Reported measurements

composition & method & cohesive energy [kcal/mol] \\
\hline
Ga (sublimation enthalpy at 298 K, 298 K) & experiment & 65 \\
Ho & experiment & 71.9 \\